Laboratory data

Y (P63/mmc, hcp, 298 K) | experimental | heat capacity 26.5 J/(mol K)
Hf (hexagonal) | experimental | heat capacity 25 J/(mol K)